compound	elastic constant C11 (experimental) [GPa]
H2O (ice, 150 K)	15
PbTiO3	237
Al2O3 (R-3c, corundum, adiabatic)	498
AgCl (Fm-3m, rock-salt, 300 K)	59
SrCu2(BO3)2 (1.5 K)	258
NaI (295 K)	30
KCl (Fm-3m, NaCl structure)	41
Gd3Sc2Ga3O12	269
Ca5(PO4)3F (P63/m, fluorapatite)	143
Ne (Fm-3m, fcc, 24.3 K)	1.2
Rb (Im-3m, bcc, 298 K)	3
PbSe (cubic)	113
Au (Fm-3m, A1, adiabatic, 298 K)	192
Ca3Al2Si3O12 (grossular garnet, 600 K)	308
Co (hexagonal, 298 K)	295
Ti (hexagonal)	163